formula, source, density [g/cm³]
CaS, experimental, 2.6
"ZnYb4S7 (C2/m, monoclinic)", experimental, 6.3
FeS2 (pyrite), experimental, 4.9
"Na2Sr2Al2(PO4)F9 (bøggildite, monoclinic)", experimental, 3.7
Rb (291 K), experimental, 1.5
Pb1.68Fe11.5O19 (powder), experimental, 5.5
"KAlSi3O8 (orthoclase, mineral specific gravity)", experimental, 2.6
MgI8(H2O)6 (P-1), experimental, 3.4
NaAlSi2O6(H2O) (analcite), experimental, 2.2
"Li3As (P63/mmc, hexagonal, calculated density)", experimental, 2.4
"Ce(CO3)F (P-62c, bastnäsite)", experimental, 5
(NH4)2SiF6 (β), experimental, 2.1
MgH(PO4)(H2O)7 (phosphorroesslerite), experimental, 1.7
Ca(IO3)2 (lautarite), experimental, 4.5
"SiC (ceramic, typical specific gravity)", experimental, 3.2
CaNa(PO3)3, experimental, 2.9